Laboratory data

- C (graphite, least principal value): refractive index (experimental) 1.81
- NaHSO3 (at 589 nm, middle principal value, 298 K): refractive index (experimental) 1.526
- ThO2 (film, at 550 nm, electron-beam evaporated): refractive index (experimental) 1.8
- CaAl2Si4O12(H2O)4 (at 589 nm, laumontite, middle principal value): refractive index (experimental) 1.52
- Fe3O4 (at 589 nm, 298 K): refractive index (experimental) 2.42
- CaAl2Si2O8 (at 589 nm, anorthite, high-temperature, greatest principal value): refractive index (experimental) 1.5883
- CaZnF4 (at 589 nm, along c): refractive index (experimental) 1.455
- BaTiO3 (tetragonal, along c): refractive index (experimental) 2.33
- LiNbO3 (at 1064 nm, doped with 5% MgO, in the basal plane, 380 K): refractive index (experimental) 2.23
- (UO2)(MoO4)(H2O)4 (at 589 nm, umohoite, middle principal value): refractive index (experimental) 1.831
- ZnS (polycrystal, at 1000 nm, Intran 2): refractive index (experimental) 2.291
- Zn2AsO4(OH)(H2O) (at 589 nm, legrandite, birefringent, single value): refractive index (experimental) 1.71
- NaKPt(CN)4(H2O)3 (at 589 nm, least principal value): refractive index (experimental) 1.609
- CaCO3 (at 500 nm, aragonite, greatest principal value): refractive index (experimental) 1.685
- YbF3 (at 2200 nm): refractive index (experimental) 1.48
- CaF2 (at 589 nm): refractive index (experimental) 1.43
- SiO2 (at 589 nm, tridymite, greatest principal value): refractive index (experimental) 1.479
- LiTaO3: refractive index (experimental) 2.18
- SrSO4 (at 589 nm, middle principal value): refractive index (experimental) 1.6232
- Ca5(PO4)3Cl (at 589 nm, chlorapatite, along c): refractive index (experimental) 1.6675
- Mg7(SiO4)3(OH)2 (Pnma, at 589 nm, humite, synthetic OH end member, least principal value): refractive index (experimental) 1.635
- K2Pt(NO2)2Br2Cl2 (greatest principal value): refractive index (experimental) 1.908
- CaSO4(H2O)2 (at 671 nm, gypsum, least principal value, 285 K): refractive index (experimental) 1.5178
- MgAl2O4 (at 589 nm, spinel, natural): refractive index (experimental) 1.718
- KIO3 (at 589 nm, monoclinic, least principal value): refractive index (experimental) 1.7
- Al2O3 (at 706.5 nm, ruby, Cr-doped (ruby), along c, 295 K): refractive index (experimental) 1.755
- LaF3 (at 550 nm, birefringent): refractive index (experimental) 1.6
- NH4H2PO4 (at 486 nm, along c): refractive index (experimental) 1.4847
- CsI (infrared window material): refractive index (experimental) 1.75
- CaCO3 (Pnma, at 687 nm, aragonite, middle principal value): refractive index (experimental) 1.6758
- MgF2 (at 460 nm, in the basal plane): refractive index (experimental) 1.384
- Hg(ClO4)2(H2O)6 (at 589 nm, along c): refractive index (experimental) 1.509